Measured properties

ZrO2 (ceramic) | lab-measured | breakdown field 0.098 MV/cm
SiO2 (amorphous, film, thermally grown oxide, maximum dielectric strength) | lab-measured | breakdown field 10 MV/cm
Nb2O5 (film, reactively sputtered film) | lab-measured | breakdown field 0.6 MV/cm
Pb0.97La0.02(Zr0.33Sn0.55Ti0.12)O3 (ceramic, uncoated powder) | lab-measured | breakdown field 0.122 MV/cm
Ga2O3 (β, critical field, not intentionally doped) | lab-measured | breakdown field 5.2 MV/cm
Sc2O3 (film, forward bias at 5 mA/cm2, amorphous/polycrystalline, deposited at 100 C on n-GaN with RF oxygen plasma) | lab-measured | breakdown field 1.9 MV/cm
SiO2 (amorphous, dc, fused quartz 0.005 cm thick, 293 K) | lab-measured | breakdown field 6.6 MV/cm
HfO2 (film, monoclinic, gate insulator film in Pt/HfO2/n-GaN MOS capacitor) | lab-measured | breakdown field 3 MV/cm
TiO2 (typical value) | lab-measured | breakdown field 0.06 MV/cm
Gd2O3 (film, at 5 mA/cm2, low-temperature MBE film on n-GaN) | lab-measured | breakdown field 3 MV/cm
Y3Al5O12 (Nd-doped, rms optical field, 30 ps laser pulses, bulk) | lab-measured | breakdown field 9.82 MV/cm
KCl (DC) | lab-measured | breakdown field 1 MV/cm
SiC (4H, n-type) | lab-measured | breakdown field 2.2 MV/cm
SiO2 (film, CVD from Si(OC2H5)4 at 700 C) | lab-measured | breakdown field 10 MV/cm
Na0.2Bi0.2Sr0.6TiO3 (film, Mn-doped, 190 nm sol-gel film) | lab-measured | breakdown field 3.13 MV/cm